Experimental results

- Mg2SiO4 (ringwoodite): density (measured) 3.563 g/cm³
- Be2GeO4 (R-3): density (measured) 3.868 g/cm³
- Ag2S (acanthite, specific gravity): density (measured) 7.3 g/cm³
- CeCl3(H2O)7: density (measured) 2.244 g/cm³
- Mg5.11Al2(BN2)2N4 (rhombohedral): density (measured) 2.423 g/cm³
- P2O5 (M (rhombohedral)): density (measured) 2.3 g/cm³
- Rh (cubic, printed as specific gravity): density (measured) 12.5 g/cm³
- Au0.693Cu0.307 (21 karat alloy, converted from wt%): density (measured) 16.7 g/cm³
- SrSiF6(H2O)2 (291 K): density (measured) 2.99 g/cm³
- HgTe (F-43m, coloradoite, calculated from X-ray cell): density (measured) 8.09 g/cm³
- SnS2 (specific gravity relative to water): density (measured) 4.6 g/cm³
- Fe2(SO4)3(H2O)7 (P21/c, kornelite, X-ray density): density (measured) 2.254 g/cm³
- AsS (realgar, mineral, from specific gravity): density (measured) 3.6 g/cm³
- TlBr0.42I0.58 (Pm-3m, CsCl type): density (measured) 7.37 g/cm³
- Er (hcp): density (measured) 9.07 g/cm³
- CaNiBN (tetragonal, from X-ray cell): density (measured) 4.309 g/cm³
- Tm (hexagonal): density (measured) 9.3208 g/cm³
- As2O3 (octahedral): density (measured) 3.85 g/cm³
- Ca3Fe2Si3O12 (Ia-3d, andradite, 298 K): density (measured) 3.859 g/cm³
- Be (α, cph, 293.2 K): density (measured) 1.85 g/cm³
- Lu2O3 (body-centred cubic): density (measured) 9.42 g/cm³
- ZnSO4(H2O) (C2/c, gunningite, calculated from X-ray cell): density (measured) 3.321 g/cm³
- UO2 (face-centred cubic, theoretical density): density (measured) 10.96 g/cm³
- PbNi(SeO3)2 (α, orthorhombic, calculated from X-ray cell): density (measured) 6.337 g/cm³
- Na2Ca(SO4)2(H2O)1.5 (P21/m, antofagastaite): density (measured) 2.42 g/cm³
- SiO2 (amorphous, film, deposited oxide): density (measured) 2.3 g/cm³
- Zn(OH)2 (ε (wulfingite)): density (measured) 3.03 g/cm³
- AgBr: density (measured) 6.477 g/cm³
- AsS (realgar, mineral specific gravity): density (measured) 3.48 g/cm³
- NiO (Fm-3m, bunsenite, from cell volume): density (measured) 6.85 g/cm³
- Pa (α): density (measured) 15.34 g/cm³
- SiO2 (quartz, approximate theoretical density): density (measured) 2.6 g/cm³